Some typical values of the band gap are 3.0 eV for chromium trichloride (CrCl₃) and 0 eV for Cr₃B₄.